Measured properties

[measured] SrCl2 (cubic, 298 K): density = 3.052 g/cm³
[measured] Rb2TeCl6 (Fm-3m, K2PtCl6 type, 298 K): density = 3.15 g/cm³